Values from experiment

When NaNO2 (rhombic) is measured, the density is 2.2 g/cm³.
When SrGa2As2 (monoclinic, 200 K) is measured, the density is 5.175 g/cm³.
Researchers measured Ca5(SiO4)2CO3 (P21/c, spurrite, calculated from X-ray cell) and found that its density is 3.03 g/cm³.
When Zn (given as specific gravity, 298 K) is measured, the density is 7.133 g/cm³.